Reported measurements

Task: give the experimental result for Y2Tb2(Si2O7)S3 (tetragonal, calculated from X-ray cell).
Answer: density 5.428 g/cm³

Q: What density has been measured for WSe2 (hexagonal)?
A: 9 g/cm³.

Q: What density has been measured for Y2O3?
A: 5.03 g/cm³.

Task: give the experimental result for Cu26Nb2Sn6S32 (cubic, calculated from X-ray lattice parameter).
Answer: density 4.61 g/cm³

Task: give the experimental result for Pu (monoclinic, 298 K).
Answer: density 19.84 g/cm³

Task: give the experimental result for BeO (P63mc, bromellite).
Answer: density 3.01 g/cm³

Task: give the experimental result for Ca3(PO4)2 (R3c, β).
Answer: density 3.067 g/cm³

Q: What density has been measured for Mn3B4?
A: 6.12 g/cm³.

Task: give the experimental result for Hf5Si3 (P63/mcm, Mn5Si3 type).
Answer: density 10.83 g/cm³

Task: give the experimental result for Na6W7O24(H2O)16 (triclinic, 287 K).
Answer: density 3.987 g/cm³

Q: What density has been measured for PbWO4 (tetragonal)?
A: 8.28 g/cm³.

Task: give the experimental result for AlN (hexagonal, theoretical density).
Answer: density 3.26 g/cm³

Q: What density has been measured for BaO2(H2O2)2 (β)?
A: 3.38 g/cm³.

Task: give the experimental result for RbReO4 (I41/a, H0_4).
Answer: density 4.99 g/cm³

Q: What density has been measured for Bi0.9La0.1FeO3 (ceramic, X-ray density, nominal composition, minor impurity phases present)?
A: 8.26 g/cm³.

Task: give the experimental result for MgO (theoretical (pore-free) density).
Answer: density 3.58 g/cm³

Task: give the experimental result for Ba(PO3)2 (amorphous, melt-quenched glass).
Answer: density 3.66 g/cm³

Task: give the experimental result for SiO2 (amorphous, film, CVD from SiCl2H2 + N2O at 900 °C).
Answer: density 2.2 g/cm³

Q: What density has been measured for LiNO3 (298 K)?
A: 2.4 g/cm³.

Task: give the experimental result for Tl (293 K).
Answer: density 11.95 g/cm³

Q: What density has been measured for MnF2 (P42/mnm, rutile)?
A: 3.925 g/cm³.

Q: What density has been measured for H2O (P63/mmc, ice Ih, 173 K)?
A: 0.9292 g/cm³.

Q: What density has been measured for ZrB2?
A: 6.104 g/cm³.

Task: give the experimental result for K2U6O19(H2O)11 (compreignacite, calculated from X-ray cell).
Answer: density 5.13 g/cm³